compound	density (lab-measured) [g/cm³]
NbB (δ, orthorhombic, theoretical density from lattice)	7.57
Cu2Mg2(CO3)(OH)6(H2O)2 (callaghanite)	2.71
SmOF	7.17
Pu (I4/mmm, delta prime, body-centered tetragonal, high-temperature phase, not at room temperature)	16
Pb3U8O27(H2O)10 (Pban, masuyite, measured specific gravity)	5.08
Mg8Si12O30(OH)4(H2O)12 (sepiolite)	2.2
Cu0.647Zn0.353 (polycrystal, α (fcc), nominal composition, converted from wt% Zn)	8.4
C (graphite, pyrolytic)	2.3
CdIn2Te4 (I-4)	5.88
KSn5Bi5Se13 (monoclinic)	6.668
Li7Sn3 (P21/m, monoclinic, directly measured density)	3.72
PuBe13	4.36